Laboratory data

Experiment gives Co (for O, 1323 to 1573 K) a diffusion prefactor D0 of 67.8 cm²/s.

Experiments find that Fe (α, for P, 932 to 1017 K) has a diffusion prefactor D0 of 140000 cm²/s.

Experiments find that KMg3AlSi3O10(OH)2 (phlogopite, natural mica, 4% annite, for Ar) has a diffusion prefactor D0 of 0.75 cm²/s.

Experiments find that GaAs (2 atm excess As pressure, for Ge) has a diffusion prefactor D0 of 1e-06 cm²/s.

Experiment gives Pd (for H) a diffusion prefactor D0 of 0.0043 cm²/s.

Experiment gives Cu0.91Zn0.09 (polycrystal, chemical interdiffusion coefficient, for Zn, 1105 to 1223 K) a diffusion prefactor D0 of 0.285 cm²/s.

Experiment gives V (Im-3m, bcc, for O) a diffusion prefactor D0 of 0.025 cm²/s.

Experiments find that MnPt3 (Pm-3m, L1_2 (Cu3Au type), for Mn, 1023 to 1283 K) has a diffusion prefactor D0 of 0.03 cm²/s.

Experiment gives KCl (for I, 803 to 973 K) a diffusion prefactor D0 of 500 cm²/s.

Experiments find that SiO2 (amorphous, silica glass, molecular diffusion, for H2) has a diffusion prefactor D0 of 0.00056 cm²/s.

Experiments find that Nb (for Nb, 1803 to 2393 K) has a diffusion prefactor D0 of 4 cm²/s.

Experiments find that Mo (for K, 1073 to 1373 K) has a diffusion prefactor D0 of 5.5e-09 cm²/s.

Experiments find that NdPO4 (P21/c, monazite, 3He, synthetic, for He) has a diffusion prefactor D0 of 12.2 cm²/s.

Experiments find that Ge (interstitial, for Ag, 973 to 1173 K) has a diffusion prefactor D0 of 0.044 cm²/s.

Experiments find that Ni (for C, 873 to 1173 K) has a diffusion prefactor D0 of 0.08 cm²/s.

Experiments find that Nb (for N) has a diffusion prefactor D0 of 0.0086 cm²/s.